Experimental results

Measurements on C (polycrystal, diamond, free-standing MPACVD film, 150-180 um thick) yield a Young's modulus of 802 GPa. By experiment, one obtains for SiC (bulk value) a Young's modulus of 430 GPa. By experiment, one obtains for Fe (whisker) a Young's modulus of 296 GPa. Measurements on Ti (polycrystal, commercially pure, ASTM grade 1, 298 K) yield a Young's modulus of 103 GPa. Measurements on Ti (commercially pure) yield a Young's modulus of 109 GPa. By experiment, one obtains for Si3N4 (ceramic, commercial roll ceramic, FCT FSN 10, 298 K) a Young's modulus of 311 GPa. Measurements on Au (fcc, 293 K) yield a Young's modulus of 77.2 GPa. Measurements on InP (F-43m, zincblende, derived from measured elastic constants, along [111], 300 K) yield a Young's modulus of 110 GPa. By experiment, one obtains for Si3N4 (ceramic, hot pressed, commercial grade) a Young's modulus of 320 GPa. By experiment, one obtains for SiC (ceramic, sintered SiC, 0% apparent porosity, 1473 K) a Young's modulus of 370 GPa. By experiment, one obtains for Al70Pd20Mn10 (icosahedral quasicrystal, 298 K) a Young's modulus of 200 GPa. Measurements on NaCl (rock-salt, along [100]) yield a Young's modulus of 41 GPa. By experiment, one obtains for TiO2 (ceramic, titania) a Young's modulus of 280 GPa. Measurements on (Fe0.75B0.15Si0.1)96Nb4 (amorphous) yield a Young's modulus of 175 GPa. By experiment, one obtains for NaBr (Fm-3m, rock salt, along [110]) a Young's modulus of 27.2 GPa. By experiment, one obtains for SiC (density 3.128 g/cm3, 298 K) a Young's modulus of 401 GPa. By experiment, one obtains for Al2O3 (R-3c, ceramic, α (corundum), purity >99.8%, grain size 3-6 um) a Young's modulus of 380 GPa. Measurements on Pd (fcc, 293 K) yield a Young's modulus of 115 GPa. By experiment, one obtains for Al (polycrystal, hard-drawn wire) a Young's modulus of 72 GPa. By experiment, one obtains for Ni (annealed, 293 K) a Young's modulus of 207 GPa. By experiment, one obtains for Ti (P63/mmc, polycrystal, alpha) a Young's modulus of 105 GPa. Measurements on Be (300 K) yield a Young's modulus of 280 GPa. By experiment, one obtains for (Ni0.78P0.12B0.1)99Al1 (amorphous, melt-spun wire) a Young's modulus of 125 GPa. Measurements on Pt60Ni15P25 (amorphous, 298 K) yield a Young's modulus of 96.1 GPa.